| compound | optical gap [eV], experimental |
|---|---|
| CdS (film, hexagonal, direct, as grown at 80 C, transmittance) | 2.58 |
| SnO2 (P42/mnm, film, cassiterite, direct allowed, porous thick film with 4 wt% glass frit, diffuse reflectance Tauc plot) | 3.95 |
| CuNi0.66Sb0.30Sn0.033O2 (film, delafossite, direct) | 3.4 |
| InN (P63mc, film, 7e+20 carriers per cm³, wurtzite, approximate; degenerate n-type, Burstein-Moss shifted, 7-8% oxygen, photoluminescence and transmission, 298 K) | 1.95 |
| Ag2In2GeSe6 (at fixed absorption level 300 cm-1, optical transmission, 300 K) | 1.55 |
| C (amorphous, film, a-C, sputtered at 500 W, reflectance and transmittance) | 0.4 |
| Tb2O3 (occupied 4f to conduction band, optical) | 3.8 |
| InAs (direct, optical absorption edge, 4 K) | 0.42 |
| MoO3 (film, CVD, as-deposited, indirect allowed extrapolation, spectrophotometry) | 2.55 |
| SnS | 1.08 |
| K0.75Bi0.25Nb0.75Fe0.25O3 (ceramic) | 2.22 |
| As2S3 (amorphous) | 2.2 |
| MoTe2 (monolayer, approximate optical transition energy) | 1.1 |
| In2S3 (film, Sn-doped, Sn:In 0.25%, direct, 300 nm thick, Tauc plot) | 2.71 |
| CuTeCl (spectral reflectance, 298 K) | 1.4 |
| Ga2O3 (C2/m, film, β, direct allowed, PAMBE film on c-sapphire, Tauc plot) | 5.02 |
| Fe2O3 (film, sputtered film, approximate) | 1.9 |
| ZnO (film, deposited at 100 C, not annealed, spectroscopic ellipsometry) | 3.19 |
| Tl3VS4 (I-43m, optical transmittance edge) | 1.8 |
| V3O5 (monoclinic, low-temperature, below the 430 K transition, optical data) | 0.62 |
| TiO2 (I41/amd, film, anatase, direct Tauc plot, as-deposited at 500 °C on glass, Tauc plot) | 3.25 |
| SiN1.6H0.53 (amorphous, film, hydrogenated low-rate PECVD film, 17.0 at.% H, Tauc plot, 298 K) | 5.2 |
| SrO (optical measurements) | 6.1 |
| V2O5 (film, direct allowed fit, spray pyrolysis at 573 K) | 1.98 |